Measured properties

compound & method & melting point [°C] \\
\hline
Am2O3 (β, hexagonal) & experiment & 2205 \\
Mo & experiment & 2636 \\
Zr (powder, commercial powder, 99% pure) & experiment & 1860 \\
NiCl2 (sublimes at 1 atm slightly below this) & experiment & 1001 \\
CdF2 & experiment & 1075 \\
Se (metallic (grey)) & experiment & 220.2 \\
Mn & experiment & 1235 \\
Ba2UCl8 (incongruent) & experiment & 600 \\
LaCrO3 (perovskite) & experiment & 2510 \\
ZnSe (under about 9.8 MPa inert gas) & experiment & 1515 \\
Na3AlF6 & experiment & 1001 \\
Te & experiment & 446 \\
SnFeSe2 (incongruent) & experiment & 780 \\
LiNbO3 (R3c, ilmenite) & experiment & 1253 \\
CaCl2(H2O)6 & experiment & 29.92 \\
Fe2P (hexagonal) & experiment & 1370 \\
CrCl2 & experiment & 820 \\
P (cubic) & experiment & 44 \\
Se (P3121, hexagonal) & experiment & 217 \\
Cu2HgSiSe4 (incongruent) & experiment & 813 \\
Fe5Mo3 (incongruent, to liquid and sigma phase) & experiment & 1488 \\
In5Se6 (incongruent) & experiment & 660 \\
S (α (rhombic)) & experiment & 112.8 \\
Al2(MoO4)3 (approximate) & experiment & 950 \\
SnS (herzenbergite, congruent) & experiment & 881 \\
Ce (δ) & experiment & 799 \\
DyCl3 & experiment & 646 \\
HBO2 (γ (orthorhombic), congruent, metastable phase) & experiment & 176 \\
Ca & experiment & 848 \\
Na2BeF4 (α) & experiment & 578 \\
MnSe & experiment & 1510 \\
ZnCaOS (hexagonal) & experiment & 1281 \\